Reported measurements

In the laboratory, CuInS2 (I-42d, 3e+16 carriers per cm³, chalcopyrite, n-type bulk, annealed under minimum S pressure, 300 K) shows an electron mobility of 15 cm²/(V s).

In the laboratory, ZnO (film, 9e+18 carriers per cm³, n-type, MBE on SiC) shows an electron mobility of 260 cm²/(V s).

According to lab measurements, SiC (F-43m, 3C, 300 K) has an electron mobility of 800 cm²/(V s).

In the laboratory, Ca12Al14O33 (film, 1.3e+21 carriers per cm³, electron-doped by removal of cage oxygen, metallic, polycrystalline film, Hall) shows an electron mobility of 2.5 cm²/(V s).